Measured properties

formula	unit cell (lab-measured)
FeCr2O4 (Fd-3m, polycrystal, spinel, nominal composition, possibly slightly Fe-rich, brown part of inhomogeneous sample, 298 K)	a = 8.38 Å